{"formula": "Cu", "source": "experimental", "thermal conductivity [W/(m K)]": 383.3}
{"formula": "Si (film, natural isotopic composition, effective value of thin-film structure)", "source": "experimental", "thermal conductivity [W/(m K)]": 130}
{"formula": "K (278 K)", "source": "experimental", "thermal conductivity [W/(m K)]": 97.1}
{"formula": "Ca0.1Zr0.9O1.9 (ceramic, 800 K)", "source": "experimental", "thermal conductivity [W/(m K)]": 1.53}
{"formula": "CaCO3 (R-3c, calcite, along a, 250 K)", "source": "experimental", "thermal conductivity [W/(m K)]": 5.1}
{"formula": "CaCO3 (calcite, in the basal plane, 83 K)", "source": "experimental", "thermal conductivity [W/(m K)]": 18}
{"formula": "Al2O3 (ceramic, cutting-tool grade, typical value)", "source": "experimental", "thermal conductivity [W/(m K)]": 29}
{"formula": "UO2 (ceramic, 673 K)", "source": "experimental", "thermal conductivity [W/(m K)]": 5.86}
{"formula": "B4C (rhombohedral, 293 K)", "source": "experimental", "thermal conductivity [W/(m K)]": 29}
{"formula": "CaF2 (421 K)", "source": "experimental", "thermal conductivity [W/(m K)]": 6.471}
{"formula": "Fe (473 K)", "source": "experimental", "thermal conductivity [W/(m K)]": 62.8}
{"formula": "EuB6 (293 K)", "source": "experimental", "thermal conductivity [W/(m K)]": 23}
{"formula": "Sb (solid at the melting point)", "source": "experimental", "thermal conductivity [W/(m K)]": 17}
{"formula": "Se (black)", "source": "experimental", "thermal conductivity [W/(m K)]": 0.52}
{"formula": "Ba8Ga16Ge30 (Pm-3n, Type I clathrate, Czochralski-grown ingot, n-type, 300 K)", "source": "experimental", "thermal conductivity [W/(m K)]": 1.8}
{"formula": "Si3N4 (ceramic, highest reported for sintered ceramic)", "source": "experimental", "thermal conductivity [W/(m K)]": 177}